Laboratory data

Experiments find that MgO (at 1 MHz, 298 K) has a static permittivity of 9.6. Experiments find that PbNb2O6 (ceramic, poled ceramic, parallel to poling field, stress-free) has a static permittivity of 225. Experiments find that TmSe0.45Te0.55 (Fm-3m, rocksalt, from reflectivity extrapolated to zero frequency) has a static permittivity of 34. Experiment gives Na2Mo2O7 (ceramic, at microwave frequency) a static permittivity of 12.9. Experiment gives H2 (solid, normal hydrogen, at melting point, 13.947 K) a static permittivity of 1.287. Experiment gives Pb0.975Ti0.975Mn0.025O2.975 (ceramic, tetragonal perovskite, isotropic value, at 1 MHz, 97.7% dense) a static permittivity of 148. Experiment gives SrTiO3 a static permittivity of 285. Experiment gives BaTiO3 (ceramic, pyroelectric ceramic) a static permittivity of 1000. Experiments find that LiTaO3 (along a, 298 K) has a static permittivity of 54. Experiment gives PbTiO3 (film, epitaxial, sputtered on (100) MgO) a static permittivity of 97. Experiments find that CaSO4(H2O)2 (gypsum, perpendicular to cleavage plane, 298 K) has a static permittivity of 6.3. Experiments find that (Ca0.4Sm0.4TiO3)0.3(Li0.5Nd0.5TiO3)0.7 (ceramic, perovskite, at microwave frequency) has a static permittivity of 106. Experiments find that MgNb2O6 (5 to 500 kHz, along c, 298 K) has a static permittivity of 32.4. Experiments find that KAlSi3O8 (orthoclase (adularia), radio frequency, along b) has a static permittivity of 5.8. Experiments find that SbSI (at 100 kHz, 273 K) has a static permittivity of 2000. Experiment gives AlN (film, at 10 kHz, through film thickness, 298 K) a static permittivity of 10.3. Experiment gives SrSO4 (orthorhombic, along [001], 298 K) a static permittivity of 8.26. Experiment gives S (orthorhombic, static, along a) a static permittivity of 3.81. Experiment gives Al2O3 (film, gate dielectric, 25 nm thick) a static permittivity of 8. Experiments find that H2O (ordinary ice, low-frequency limit of dipole dispersion, 228.45 K) has a static permittivity of 104. Experiments find that NaNO2 (orthorhombic, eps11, clamped, along axis 1) has a static permittivity of 8. Experiments find that Pb(Mg0.33333Nb0.66667)0.76Ti0.24O3 (perovskite, 298 K) has a static permittivity of 3400. Experiments find that PbSO4 (anglesite) has a static permittivity of 14. Experiment gives BaTiO3 (ferroelectric perovskite, 4mm, unclamped (constant stress), in the basal plane) a static permittivity of 3000. Experiments find that Zn1.3Ti0.05Zr0.25Fe1.4O4 (α) has a static permittivity of 39. Experiment gives TiO2 (P42/mnm, rutile, at 100 MHz, 353 K) a static permittivity of 87. Experiment gives PbNb2O6 (ceramic) a static permittivity of 225. Experiments find that BaMg0.2W0.2Ti0.6O3 (ceramic, at microwave frequency) has a static permittivity of 63.9. Experiment gives AlN (bulk, orientation average) a static permittivity of 8.9. Experiment gives TlCl (cubic, at 2 MHz) a static permittivity of 31.9. Experiments find that BaTiO3 (ceramic, poled ceramic, type A) has a static permittivity of 1700. Experiments find that BaTiO3 (tetragonal 4mm, unclamped, in the basal plane) has a static permittivity of 3600.